Experimental results

compound	unit cell (lab-measured)
CoGa0.5Rh1.5O4 (Fd-3m, spinel, quenched from 1073 K)	a = 8.474 Å
PuPt3 (Pm-3m, AuCu3 type)	a = 4.103 Å
Na6Mg(SO4)4 (vanthoffite)	a = 9.79 Å, b = 9.21 Å, c = 8.19 Å
Eu(OH)3 (hexagonal)	a = 6.32 Å, c = 3.63 Å